{"formula": "SiO2 (at 589 nm, tridymite (orthorhombic), middle principal value)", "source": "measured", "refractive index": 1.469}
{"formula": "SnO2 (at 589 nm, cassiterite, in the basal plane)", "source": "measured", "refractive index": 2}
{"formula": "Fe (film, at 670 nm, electrolytically deposited)", "source": "measured", "refractive index": 3.12}
{"formula": "MgF2 (at 540 nm, Irtran 1)", "source": "measured", "refractive index": 1.38}
{"formula": "Ca2Al2.91Fe0.09Si3O12(OH) (at 589 nm, clinozoisite, least principal value)", "source": "measured", "refractive index": 1.7176}
{"formula": "SiO2 (C2/c, at 589 nm, coesite, middle principal value)", "source": "measured", "refractive index": 1.595}
{"formula": "CdHg(SCN)4 (at 435.8 nm, along c, 293 K)", "source": "measured", "refractive index": 1.8069}
{"formula": "NaPrF4 (P-6, hexagonal, in the basal plane)", "source": "measured", "refractive index": 1.494}
{"formula": "BeAl2O4 (at 500 nm, least principal value)", "source": "measured", "refractive index": 1.7466}
{"formula": "HIO3 (at 1500 nm, α, greatest principal value, 293 K)", "source": "measured", "refractive index": 1.931}
{"formula": "KCl (at 197 nm, sylvite, 291 K)", "source": "measured", "refractive index": 1.7311}
{"formula": "CaF2 (IR window material)", "source": "measured", "refractive index": 1.4}
{"formula": "P2O5 (at 589 nm, R form, least principal value)", "source": "measured", "refractive index": 1.545}
{"formula": "BaAl2(PO4)2(OH)2 (P-1, at 589 nm, jagowerite, least principal value)", "source": "measured", "refractive index": 1.672}
{"formula": "Al2O3 (film, at 633 nm)", "source": "measured", "refractive index": 1.65}
{"formula": "KMg3AlSi3O10F2 (at 589 nm, synthetic end-member fluor-phlogopite, greatest principal value)", "source": "measured", "refractive index": 1.549}